Laboratory data

Measurements on Cu2Pb5(SO4)3(CO3)(OH)6 (caledonite) yield a unit cell of a = 20.1 Å, b = 7.15 Å, c = 6.56 Å. Measurements on OsSi (P213, cubic FeSi type, 300 K) yield a unit cell of a = 4.729 Å.